Values from experiment

Experiments find that Tl (α, hcp, for Tl-Tl, 291 K) has a bond length of 3.4076 Å.